Laboratory data

Experiments find that CdTe (Fe2+ level, approximate, for Fe) has a defect level above the valence band of 0.15 eV.

Experiments find that GaAs (p-type, grown from Ga-rich melt, for Ga antisite) has a defect level above the valence band of 0.077 eV.